Ti (2p3/2, relative to Fermi level, for Ti) by measurement -> core-level binding energy 453.8 eV
SiO2 (amorphous, film, Si 2p, interfacial layer on Si, for Si) by measurement -> core-level binding energy 103.4 eV
Fe (Fe 2p3/2, for Fe) by measurement -> core-level binding energy 707 eV
Mg(OH)2 (brucite, Mg 2p, for Mg) by measurement -> core-level binding energy 50.8 eV